Measured properties

In the laboratory, Tl2SrFe(NO2)6 (cubic) shows a unit cell of a = 10.4 Å.
In the laboratory, ThTaN3 (Pm-3m, cubic perovskite) shows a unit cell of a = 4.021 Å.
According to lab measurements, Gd2Co3Ga9 (Y2Co3Ga9 type) has a unit cell of a = 12.777 Å, b = 7.377 Å, c = 9.46 Å.
According to lab measurements, (PbS)1.12VS2 (monoclinic misfit layer, PbS sublattice) has a unit cell of a = 5.728 Å.
In the laboratory, Bi (hexagonal) shows a unit cell of a = 4.546 Å, c = 11.86 Å.
According to lab measurements, Ca5Si6O16(OH)2(H2O)7 (14 Å tobermorite, plombièrite-4O (MDO1)) has a unit cell of a = 11.2 Å, b = 7.3 Å, c = 56 Å.
According to lab measurements, MgHo4S7 (Y5S7 type) has a unit cell of a = 12.61 Å, b = 3.78 Å, c = 11.42 Å.
In the laboratory, PrMnTiO5 (HoMn2O5 type) shows a unit cell of a = 7.59 Å, b = 8.72 Å, c = 5.83 Å.
In the laboratory, MgMn2O4 (powder, tetragonally distorted spinel, degree of inversion about 20%) shows a unit cell of a = 8.07 Å, c = 9.281 Å.
According to lab measurements, CaHo2S4 (orthorhombic) has a unit cell of a = 12.9 Å, b = 13.04 Å, c = 3.86 Å.
In the laboratory, Cu2SnS3 (monoclinic) shows a unit cell of b = 11.537 Å.
In the laboratory, Nb0.37Re0.63 (I-43m, chi, α-Mn type (A12)) shows a unit cell of a = 9.67 Å.
According to lab measurements, Cu2ZnSiS4 (wurtz-stannite, 300 K) has a unit cell of a = 7.436 Å, b = 6.398 Å, c = 6.137 Å.
In the laboratory, Fe0.5Cu0.5 (powder, fcc, ball-milled supersaturated solid solution, nanocrystalline) shows a unit cell of a = 3.645 Å.
In the laboratory, AgZn (β', cP2) shows a unit cell of a = 3.16 Å.
In the laboratory, (NH4)2SO4 (mascagnite) shows a unit cell of b = 10.563 Å, c = 5.954 Å.
According to lab measurements, SiC (P63mc, 4H, 298 K) has a unit cell of c = 10.061 Å.
According to lab measurements, CuCrTiSe4 (Fd-3m, spinel) has a unit cell of a = 10.45 Å.
According to lab measurements, NaF (rock salt) has a unit cell of a = 4.629 Å.
According to lab measurements, BeTe (F-43m, B3) has a unit cell of a = 5.627 Å.
According to lab measurements, GdFeNi4 has a unit cell of a = 4.923 Å, c = 3.987 Å.
In the laboratory, K3Sb (hexagonal) shows a unit cell of a = 6.037 Å, c = 10.716 Å.
In the laboratory, Na2CdGe2S6 (monoclinic) shows a unit cell of c = 11.528 Å.
According to lab measurements, ZrO2 (monoclinic) has a unit cell of a = 5.151 Å, b = 5.203 Å, c = 5.316 Å.